Reported measurements

| compound | Curie temperature [K], experimental |
|---|---|
| La0.3Gd0.7TiO3 (Pnma, powder, GdFeO3 type) | 12 |